compound	linear thermal expansion coefficient (lab-measured) [10⁻⁶/K]
Ta2O5 (β)	2
Mg0.26Fe1.74SiO4 (olivine, natural sample, along a, 293 to 873 K)	9.3
Mn3Ag0.5Co0.5N (antiperovskite, negative expansion at magnetic transition, 300 to 320 K)	-5
WC (hexagonal, along c, 273 to 2673 K)	7.3